Values from experiment

## Sn (sublimation energy)
Experimental results
cohesive energy: 3.12 eV per atom

## GaAs (printed per chemical bond, four bonds per atom pair)
Experimental results
cohesive energy: 3.26 eV per atom

## Mg (heat of sublimation extrapolated to 0 K, 0 K)
Experimental results
cohesive energy: 1.5112 eV per atom

## Re (sublimation enthalpy to monatomic gas, 298 K)
Experimental results
cohesive energy: 8.24 eV per atom

## SiO2 (coesite, 0 K)
Experimental results
cohesive energy: 6.3685 eV per atom

## I (standard enthalpy of atomization, not 0 K, 298 K)
Experimental results
cohesive energy: 1.114 eV per atom

## Re (P63/mmc, hcp, 0 K)
Experimental results
cohesive energy: 8.11 eV per atom

## Th (tabulated as surface binding energy, taken equal to cohesive energy)
Experimental results
cohesive energy: 6.2 eV per atom

## NbN (Fm-3m, NaCl type)
Experimental results
cohesive energy: 7.49 eV per atom

## Mg
Experimental results
cohesive energy: 1.5 eV per atom

## P (sublimation energy)
Experimental results
cohesive energy: 3.44 eV per atom

## GaN (P63mc, wurtzite)
Experimental results
cohesive energy: 4.53 eV per atom

## Kr (Fm-3m, fcc)
Experimental results
cohesive energy: 0.11 eV per atom

## ZrTe2
Experimental results
cohesive energy: 4.58 eV per atom

## Al (enthalpy of atomization)
Experimental results
cohesive energy: 3.41 eV per atom

## V2O4 (monoclinic, 0 K)
Experimental results
cohesive energy: 5.9241 eV per atom